Measured properties

compound	density (measured) [g/cm³]
CaBa(CO3)2 (alstonite)	3.67
Na2SO4 (Fddd, thenardite, 298 K)	2.663
Pb2B2S5 (monoclinic)	5.75
HgTlS2 (tetragonal, compound not found in later study)	6.32
Ne (solid, solid at melting point, 24.55 K)	1.444
K2(UO2)2(VO4)2(H2O)3 (carnotite)	4.6
Os (hexagonal, 293 K)	22.58
PrSi2 (pycnometric)	5.46
B4C	2.52
Pb5(AsO4)3Cl (mimetite)	7.3
KAlSiO4 (P6322, kaliophilite, natural, 298 K)	2.65
(H3O)2(UO2)2(PO4)2(H2O)6 (P4/nmm, chernikovite, natural samples)	3.259